Values from experiment

Experiments find that CaAl2Si3O10(H2O)3 (at 589 nm, scolecite, middle principal value) has a refractive index of 1.519.
Experiment gives Na0.33Al1.67Mg0.33Si4O10(OH)2 (powder, at 589 nm, montmorillonite, 293 K) a refractive index of 1.55.
Experiments find that CaZnAsO4(OH) (at 589 nm, austinite, greatest principal value) has a refractive index of 1.783.
Experiments find that CaAl4O7 (at 589 nm, α, monoclinic, greatest principal value) has a refractive index of 1.651.
Experiment gives CaSiO3 (P1, at 589 nm, β, wollastonite-1A, greatest principal value) a refractive index of 1.6265.
Experiment gives SrTiO3 (at 5000 nm, 293 K) a refractive index of 2.1221.
Experiment gives SiO2 (at 589 nm, 6-coordinate polymorph) a refractive index of 1.812.
Experiments find that ZnSe (film) has a refractive index of 2.6.
Experiments find that BaTiO3 (cubic, approximate, above Curie point) has a refractive index of 2.4.
Experiments find that Al2SiO5 (Pnnm, at 589 nm, andalusite, middle principal value) has a refractive index of 1.635.
Experiments find that Mg3B7O13Cl (at 589 nm, boracite, greatest principal value) has a refractive index of 1.67.
Experiment gives NaLiAl4Si2O10(OH)2 (at 589 nm, ephesite, least principal value) a refractive index of 1.592.
Experiment gives TiO2 (Pbca, at 589 nm, brookite, mean refractive index over directions) a refractive index of 2.637.
Experiments find that Pb3Mn(AsO3)2(AsO2(OH)) (Pc, at 589 nm, trigonite, least principal value) has a refractive index of 2.07.
Experiment gives KIO4 (at 589 nm, along c, 298 K) a refractive index of 1.6479.
Experiment gives KAlSi3O8 (C2/m, at 589 nm, orthoclase, natural gem with ilmenite and hematite exsolutions, least principal value) a refractive index of 1.52.